formula, source, electron mobility [cm²/(V s)]
ZrB2 (3.5e+21 carriers per cm³), experimental, 138
"Ga2O3 (C2/m, 1e+18 carriers per cm³, β, n-type, SnO2 doped, Hall)", experimental, 80
"SnS2 (film, hexagonal, n-type, polycrystalline film, Hall)", experimental, 32.4
"InAs0.11Sb0.89 (film, typical value, LPE layer, 300 K)", experimental, 67000
"Si (Fd-3m, diamond, 77 K)", experimental, 25000
"SiC (P63mc, film, 1.1e+17 carriers per cm³, 4H, n-type, N-doped epilayer, Hall)", experimental, 450
"CdO (Fm-3m, halite, 298 K)", experimental, 100
"ZnO (film, 1.1e+19 carriers per cm³, n-type, Li-implanted at 40 keV, annealed at 650 C, Hall, 298 K)", experimental, 35.2
"GaN (film, undoped n-type, normal growth, Hall)", experimental, 300
"Si (high-purity, undoped)", experimental, 1500
"CdSnP2 (n-type, 1e15-1e18 cm-3)", experimental, 2000
"InAs (film, MOCVD film on GaAs, average of bulk and surface conduction, Hall, 50 K)", experimental, 120000
"GaAs (Si-diffused surface layer, compensated, annealed 850 C 300 s, sheet density 9.3e13 cm-2, Hall)", experimental, 1119
"C (Fd-3m, film, 3.8e+16 carriers per cm³, diamond, n-type, P-doped 1e20 cm-3, epitaxial CVD film, Hall, 500 K)", experimental, 38
"GaS (P63/mmc, hexagonal)", experimental, 12
"BaSnO3 (La-doped, approximate value, 298 K)", experimental, 320